Laboratory data

- MnSO4(H2O) (at 589 nm, monoclinic, least principal value): refractive index (measured) 1.6
- La2O3 (film, at 550 nm, deposited at 573 K): refractive index (measured) 1.9
- Na0.2Ca0.8Al1.8Si2.2O8 (at 589 nm, low plagioclase (bytownite), middle principal value): refractive index (measured) 1.6
- LiIO3 (at 633 nm, hexagonal, along c): refractive index (measured) 1.7
- PbO2 (at 589 nm, plattnerite, anisotropic crystal): refractive index (measured) 2.2
- BeAlSiO4(OH) (at 589 nm, euclase, mean of principal indices): refractive index (measured) 1.7
- Al(OH)3 (at 589 nm, bayerite, average over directions): refractive index (measured) 1.6
- PbCrO4 (P21/c, at 671 nm, crocoite, least principal value): refractive index (measured) 2.3
- Ca3Si3O9 (at 589 nm, wollastonite-1T, greatest principal value): refractive index (measured) 1.6
- MgO (at 587.6 nm, 297.65 K): refractive index (measured) 1.7
- CaSO4 (Cmcm, at 687 nm, anhydrite, Fraunhofer B line, greatest principal value, 291 K): refractive index (measured) 1.6
- Ca3(B(OH)4)4(OH)2 (at 589 nm, olshanskyite, greatest principal value): refractive index (measured) 1.6
- CdTe (film, at 400 nm): refractive index (measured) 3.9
- Ni3(AsO4)2(H2O)8 (at 589 nm, annabergite, greatest principal value): refractive index (measured) 1.7
- As2Se3 (film, at 10600 nm, cladding layer in hollow-core fiber): refractive index (measured) 2.7
- MgSiO3 (at 589 nm, enstatite, greatest principal value): refractive index (measured) 1.7
- ZnS (at 5000 nm): refractive index (measured) 2.2
- Al2(SO4)3(H2O)15 (at 589 nm, greatest principal value): refractive index (measured) 1.5
- TeO2 (Pbca, at 671 nm, tellurite, least principal value): refractive index (measured) 2
- NH4H2PO4 (in the basal plane): refractive index (measured) 1.5
- NaAlSi3O8 (albite, approximate mean value, natural mineral): refractive index (measured) 1.5
- K2MnF5 (at 620 nm, least principal value): refractive index (measured) 1.4
- CsH2AsO4 (in the basal plane): refractive index (measured) 1.6
- AlPO4(H2O)2 (at 589 nm, metavariscite, small grains, greatest principal value): refractive index (measured) 1.6